By experiment, one obtains for InSb (average D at low concentration, for Zn) a diffusion prefactor D0 of 8.7e-10 cm²/s.
By experiment, one obtains for Fe (α, paramagnetic state, magnetic term alpha=0.232, for Sn, 673 to 1163 K) a diffusion prefactor D0 of 0.06 cm²/s.
Measurements on Cd (chemical diffusion, dilute solute, for Hg, 429 to 475 K) yield a diffusion prefactor D0 of 2.6 cm²/s.
By experiment, one obtains for Ni0.88Al0.12 (disordered Ni-rich solid solution, interdiffusion, Boltzmann-Matano, for Al) a diffusion prefactor D0 of 0.034 cm²/s.
By experiment, one obtains for KCl (Bi3+ ion, for Bi, 548 to 673 K) a diffusion prefactor D0 of 0.0017 cm²/s.
By experiment, one obtains for Zn (polycrystal, for Zn, 533 to 673 K) a diffusion prefactor D0 of 0.41 cm²/s.
Measurements on SiO2 (amorphous, for B) yield a diffusion prefactor D0 of 0.18 cm²/s.
By experiment, one obtains for Sn (for Zn, 413 to 490 K) a diffusion prefactor D0 of 0.00098 cm²/s.
By experiment, one obtains for Ge (intrinsic, tracer self-diffusion, for Ge, 808 to 1177 K) a diffusion prefactor D0 of 14 cm²/s.
By experiment, one obtains for Si (for Li, 573 to 823 K) a diffusion prefactor D0 of 0.0038 cm²/s.
By experiment, one obtains for Fe (Im-3m, α, paramagnetic, for Zn, 1072 to 1169 K) a diffusion prefactor D0 of 60 cm²/s.
By experiment, one obtains for Fe (Im-3m, bcc, for O) a diffusion prefactor D0 of 0.002 cm²/s.
Measurements on Mg (for Ag, along c, 752 to 913 K) yield a diffusion prefactor D0 of 3.6 cm²/s.
By experiment, one obtains for Si (intrinsic, for K) a diffusion prefactor D0 of 0.0011 cm²/s.
By experiment, one obtains for NaCl (saturation value, fully associated complexes, for Pb, 594 to 801 K) a diffusion prefactor D0 of 0.015 cm²/s.
Measurements on ZnAl2O4 (for Zn) yield a diffusion prefactor D0 of 250 cm²/s.
By experiment, one obtains for Ag (for Ag) a diffusion prefactor D0 of 0.91 cm²/s.
Measurements on Na (self-diffusion, for Na) yield a diffusion prefactor D0 of 0.14 cm²/s.
Measurements on Zr0.67Nb0.31Co0.02 (polycrystal, for Co, 1125 to 1645 K) yield a diffusion prefactor D0 of 1.8 cm²/s.
By experiment, one obtains for Ti (dilute, for U, 1188 to 1473 K) a diffusion prefactor D0 of 0.00049 cm²/s.
Measurements on ZnS (for S, 1013 to 1373 K) yield a diffusion prefactor D0 of 8e-05 cm²/s.
Measurements on Ni (dilute solute, chemical diffusion, for Mn) yield a diffusion prefactor D0 of 7.5 cm²/s.
Measurements on Ni (polycrystal, for V, 1073 to 1573 K) yield a diffusion prefactor D0 of 0.87 cm²/s.
By experiment, one obtains for CdS (for Cd) a diffusion prefactor D0 of 3.4 cm²/s.